In the laboratory, HgBa2Ca2Cu3O8 (at ambient pressure) shows a superconducting temperature of 133 K.
According to lab measurements, Mo2C (film, α, sputtered MoC film transformed by annealing at 1200 °C) has a superconducting temperature of 4.7 K.
According to lab measurements, ErBa2Cu3O7 (Pmmm, 123, maximum Tc; O7-delta) has a superconducting temperature of 93 K.
According to lab measurements, Nb3Sn (Pm-3n, Cr3Si type) has a superconducting temperature of 18 K.
In the laboratory, NbN (film, 4 nm thick film on R-plane sapphire, 10 nm AlN cap deposited at room temperature) shows a superconducting temperature of 12 K.
In the laboratory, Ti0.78Nb0.20Ge0.02 (polycrystal, wire cold-worked from as-cast alloy) shows a superconducting temperature of 7.3 K.
According to lab measurements, TlBa2CuO5 (P4/mmm, highest Tc, O5-delta) has a superconducting temperature of 9.5 K.
According to lab measurements, LaO0.5F0.5BiS2 (approximate, sample annealed under high pressure) has a superconducting temperature of 10 K.
In the laboratory, SrTiO3 (1e+20 carriers per cm³, perovskite, oxygen-deficient, n-type, maximum over carrier concentration) shows a superconducting temperature of 0.3 K.
According to lab measurements, Nb3Si (Pm-3n, A15, very disordered sample, expanded lattice) has a superconducting temperature of 9 K.
According to lab measurements, Hf has a superconducting temperature of 0.1 K.
In the laboratory, La1.83Sr0.17CuO4 (ceramic, unirradiated) shows a superconducting temperature of 37 K.
According to lab measurements, YBa2Cu3O7 (film, PLD film on oriented (001) LaAlO3, transition width 0.8 K) has a superconducting temperature of 92 K.
According to lab measurements, Mo3Ir (Pm-3n, A15) has a superconducting temperature of 8.1 K.
According to lab measurements, K3C60 has a superconducting temperature of 20 K.
In the laboratory, YBa2Cu3O6.43 (ortho-II, transition width 7 K) shows a superconducting temperature of 39 K.
In the laboratory, DyBa2Cu4O8 (Cmmm) shows a superconducting temperature of 78 K.
According to lab measurements, YBa2Cu3O7 (nominal formula) has a superconducting temperature of 93 K.
In the laboratory, Mo (bcc) shows a superconducting temperature of 0.92 K.
In the laboratory, FeSe0.5Te0.5 (film, PLD film on LaMnO3-buffered Hastelloy tape) shows a superconducting temperature of 17 K.
According to lab measurements, Tl2CaBa2Cu2O8 (Tl-2122, tetragonal, average for as-grown crystals; nominal oxygen content, not determined) has a superconducting temperature of 110 K.
In the laboratory, Zn shows a superconducting temperature of 0.84 K.
According to lab measurements, Os (hexagonal) has a superconducting temperature of 0.71 K.
According to lab measurements, Hf0.98Rh0.02 has a superconducting temperature of 1.2 K.
According to lab measurements, Zr (α) has a superconducting temperature of 0.73 K.
In the laboratory, HgBa2Ca3Cu4O10 (Hg-1234, onset, as-prepared, overdoped, unspecified excess oxygen) shows a superconducting temperature of 116 K.
According to lab measurements, Th (Fm-3m, fcc) has a superconducting temperature of 1.4 K.
According to lab measurements, Mo0.04Ti0.96 has a superconducting temperature of 2 K.
In the laboratory, C4KHg (first-stage graphite intercalation compound, single-phase, (2x2) in-plane structure, highest value) shows a superconducting temperature of 1.5 K.
In the laboratory, RbC8 (stage 1 graphite intercalation compound) shows a superconducting temperature of 0.026 K.
In the laboratory, Bi2Sr2CaCu2O8 (2-1-2-2, approximate, oxygen content nominal) shows a superconducting temperature of 80 K.
According to lab measurements, As0.50Ni0.06Pd0.44 (Pa-3, C2) has a superconducting temperature of 1.4 K.